When Fe (Im-3m, α, bcc, to hexagonal ε-Fe, approximate, 293 K) is measured, the transition pressure is 130 kbar.
Researchers measured Sb (density change) and found that its transition pressure is 85 kbar.
When CdTe (F-43m, zinc blende, to NaCl structure) is measured, the transition pressure is 30 kbar.
Researchers measured SmS (semiconducting, to isostructural metallic collapsed phase, approximate) and found that its transition pressure is 6.5 kbar.
When Sm0.80Yb0.20S (black (semiconducting), to golden metallic phase, increasing pressure) is measured, the transition pressure is 7.5 kbar.